## FeSe (bulk)
Experimental results
superconducting temperature: 8.5 K